CoMnO3 (R-3, ilmenite, 298 K) by measurement -> unit cell a = 4.93 Å, c = 13.71 Å